| composition | bulk modulus [GPa], experimental |
|---|---|
| Fe0.704Cr0.202Ni0.094 (fcc) | 160 |
| Fe3O4 (Fd-3m, spinel) | 187 |
| La1.85Sr0.15CuO4 (adiabatic) | 130 |
| BeO (bromellite, adiabatic, 298 K) | 251 |
| BN (hexagonal, isothermal, 298 K) | 25.5 |
| YBa2Cu3O6.6 (Birch equation fit to low-pressure data, with B'=47) | 100 |
| LaCO3F (P-62c, bastnäsite, third-order Birch-Murnaghan fit, 298 K) | 105 |
| NaAlSi2O6 (jadeite, isothermal, K'=4.4) | 134 |
| LuH3 (fcc metal sublattice, high-pressure phase, extrapolated to zero pressure, pressure derivative fixed at 4) | 89 |
| KCl | 17.4 |
| Re (Rydberg-Vinet fit, updated ruby pressure scale, 300 K) | 350.5 |
| CaTiO3 (perovskite, adiabatic aggregate value) | 177 |